Laboratory data

Experiments find that Al (fcc, 99.5% commercial purity) has a Young's modulus of 70 GPa.

Experiment gives Ge (p-type, along [111], 298 K) a Young's modulus of 155 GPa.

Experiment gives Si a Young's modulus of 155.8 GPa.

Experiments find that C (diamond, (111) cleavage) has a Young's modulus of 1000 GPa.

Experiment gives Fe0.813Ga0.187 (along [100]) a Young's modulus of 57 GPa.

Experiments find that Au (polycrystal) has a Young's modulus of 78.9 GPa.

Experiment gives TaC0.90 (Fm-3m, polycrystal, B1, 298 K) a Young's modulus of 477 GPa.

Experiments find that Fe (Im-3m, bcc, 293 K) has a Young's modulus of 196 GPa.